Measured properties

[measured] NiTi (B19'): unit cell = b = 4.11 Å
[measured] Nb3Si (Ni3P type): unit cell = a = 10.39 Å, c = 5.17 Å
[measured] HgGa2S4 (I-4): unit cell = a = 5.5 Å
[measured] Bi (hexagonal axes): unit cell = a = 4.546 Å, c = 11.86 Å
[measured] ErSF (P63/mmc, powder, hexagonal β): unit cell = a = 4.03 Å, c = 16.45 Å
[measured] NaCrF4 (monoclinic, 298 K): unit cell = a = 7.81 Å, b = 5.31 Å, c = 7.39 Å
[measured] HgSe (F-43m, zincblende, 300 K): unit cell = a = 6.085 Å
[measured] H6Pb10Al20(PO4)12(SO4)5(OH)40(H2O)11 (orpheite, trigonal): unit cell = a = 7 Å, c = 16.72 Å